Task: give the experimental result for Ge (Fd-3m, diamond, intrinsic, 300 K).
Answer: hole mobility 1800 cm²/(V s)

Task: give the experimental result for HgTe (intrinsic, 298 K).
Answer: hole mobility 350 cm²/(V s)

Q: What hole mobility has been measured for PbS (halite, 298 K)?
A: 1000 cm²/(V s).

Task: give the experimental result for InAs (298 K).
Answer: hole mobility 250 cm²/(V s)